## Ba3In(PO4)3 (cubic)
Experimental results
unit cell: a = 10.36 Å

## TiCoO3 (R-3, ilmenite)
Experimental results
unit cell: a = 5.07 Å, c = 13.92 Å